{"formula": "Fe (approximate, rounded value)", "source": "measured", "density [g/cm³]": 7.9}
{"formula": "CdIn2S4 (cadmoindite, given as specific gravity)", "source": "measured", "density [g/cm³]": 4.85}
{"formula": "Fe3(SO4)4(H2O)14 (roemerite)", "source": "measured", "density [g/cm³]": 2.1}
{"formula": "IrNb (P4/mmm, L1_0)", "source": "measured", "density [g/cm³]": 15.2}
{"formula": "Mn7SiO12 (I41/acd, braunite)", "source": "measured", "density [g/cm³]": 4.77}
{"formula": "Mn(HSO4)2 (P21/c, 298 K)", "source": "measured", "density [g/cm³]": 2.389}
{"formula": "WB2", "source": "measured", "density [g/cm³]": 13}
{"formula": "SiC (β)", "source": "measured", "density [g/cm³]": 3.216}
{"formula": "MnSO4(H2O)4 (monoclinic)", "source": "measured", "density [g/cm³]": 2.2}
{"formula": "KMg3AlSi3O10F2 (fluorphlogopite)", "source": "measured", "density [g/cm³]": 2.878}
{"formula": "PbWO4 (I41/a)", "source": "measured", "density [g/cm³]": 8.23}
{"formula": "Sc2S3", "source": "measured", "density [g/cm³]": 2.897}